{"formula": "Al2O3 (R-3c, ceramic, corundum, approximate, microwave dielectric ceramic)", "source": "measured", "static permittivity": 10}
{"formula": "Sr(Zn0.5W0.5)O3 (ceramic, microwave frequency)", "source": "measured", "static permittivity": 28}
{"formula": "TiO2 (P42/mnm, ceramic, rutile, at 1 MHz, commercial ceramic, 296 K)", "source": "measured", "static permittivity": 99}
{"formula": "K0.8Na0.2NbO3 (orthorhombic, [001]c-poled multidomain, clamped (constant strain), along [100])", "source": "measured", "static permittivity": 320}
{"formula": "BaTiO3 (ceramic, poled, along poling axis, constant stress (free))", "source": "measured", "static permittivity": 1700}
{"formula": "NH4H2PO4 (at 100 kHz, in the basal plane, 298 K)", "source": "measured", "static permittivity": 56}
{"formula": "SrTiO3 (ceramic, at 50 Hz, zero-bias value)", "source": "measured", "static permittivity": 320}
{"formula": "HfO2 (film, grown by metal-organic decomposition, 298 K)", "source": "measured", "static permittivity": 21}
{"formula": "Ba4(Sm0.85Bi0.15)9.333Ti18O54 (ceramic, microwave frequency)", "source": "measured", "static permittivity": 89}
{"formula": "CaCO3 (calcite, Iceland spar, in the basal plane)", "source": "measured", "static permittivity": 8.5}
{"formula": "SiO2 (amorphous, fused silica, at 60 Hz, 293 K)", "source": "measured", "static permittivity": 4}
{"formula": "K0.8Na0.2NbO3 (orthorhombic, clamped, poled along [001]C, multidomain, in the basal plane, 298 K)", "source": "measured", "static permittivity": 320}
{"formula": "Al2O3 (film, at 1 MHz, laser CVD at 350 C)", "source": "measured", "static permittivity": 9.7}
{"formula": "Ba(Mg0.2833Ta0.5667Sn0.15)O3 (ceramic, microwave dielectric ceramic)", "source": "measured", "static permittivity": 24}
{"formula": "LiNbO3 (at 126-132 GHz, in the basal plane)", "source": "measured", "static permittivity": 52}
{"formula": "Si (amorphous, 298 K)", "source": "measured", "static permittivity": 12}
{"formula": "MgCo3Nb2O9 (ceramic, at microwave frequency)", "source": "measured", "static permittivity": 15}
{"formula": "CdSe (hexagonal, in the basal plane)", "source": "measured", "static permittivity": 9.7}
{"formula": "SiO2 (α-quartz, extrapolated to zero frequency, in the basal plane)", "source": "measured", "static permittivity": 4.4}
{"formula": "Li2SO4(H2O) (monoclinic, point group 2, constant stress (22 component), along b)", "source": "measured", "static permittivity": 10}
{"formula": "BaTe2O6 (ceramic, microwave frequency)", "source": "measured", "static permittivity": 21}
{"formula": "KCl (Fm-3m, NaCl type)", "source": "measured", "static permittivity": 4.8}
{"formula": "Li2SO4(H2O)1 (epsilon22 component, along b, 298 K)", "source": "measured", "static permittivity": 10}
{"formula": "MgF2 (tetragonal, along c)", "source": "measured", "static permittivity": 4.8}